Reported measurements

Si | lab-measured | Young's modulus 172 GPa